composition, source, formation enthalpy [kcal/mol]
Ni(IO3)2(H2O)4 (298 K), experimental, -402
"MnBr2(H2O) (evaluated from literature thermochemical data, 298.15 K)", experimental, -168
RbCl, experimental, -106
"Sb2S3 (amorphous, orange, 298 K)", experimental, -35
NH4H2PO4 (298 K), experimental, -346
ThMg2 (298 K), experimental, -7.5
Na2SiO3(H2O)5 (298 K), experimental, -729
OsSi2 (298 K), experimental, -25